Reported measurements

composition & method & density [g/cm³] \\
\hline
CaMn2Be3(SiO4)3 (P21/c, trimerite, measured specific gravity) & experiment & 3.5 \\
MgV3O8 (orthorhombic, calculated crystallographic density) & experiment & 3.4 \\
N2H4(HCl)2 (solid) & experiment & 1.4 \\
Cr (polycrystal, bcc, 293 K) & experiment & 7.1 \\
Ni (average of listed range, 298 K) & experiment & 8.8 \\
ZnS (sphalerite) & experiment & 4.1 \\
AlP (F-43m, zincblende) & experiment & 2.4 \\
K2SiF6 (Fm-3m, hieratite) & experiment & 2.7 \\
MgAl2O4 (spinel) & experiment & 3.6 \\
Sr(IO3)2 (288 K) & experiment & 5 \\
CeB4 & experiment & 5.7 \\